Values from experiment

## LaNi4.5Al0.5H4.8 (for H)
Experimental results
activation energy of diffusion: 170 meV

## Li0.3Ni0.333Co0.333Mn0.333O2 (approximate, from Arrhenius fit of Li-ion hopping rate, for Li)
Experimental results
activation energy of diffusion: 100 meV

## Pd (Fm-3m, fcc, dilute concentration, for H)
Experimental results
activation energy of diffusion: 230 meV

## Nb (Im-3m, bcc, dilute H, above 270 K, for H)
Experimental results
activation energy of diffusion: 106 meV

## Cu (dilute tritium, for T)
Experimental results
activation energy of diffusion: 378 meV

## LaNi4.8H6 (β, for H, 210 to 300 K)
Experimental results
activation energy of diffusion: 244 meV

## Nb (low-temperature regime, below the kink near 250 K, for H)
Experimental results
activation energy of diffusion: 37 meV

## Ti2FeO0.5H0.82 (Fd-3m, E93, for H, 200 to 290 K)
Experimental results
activation energy of diffusion: 87 meV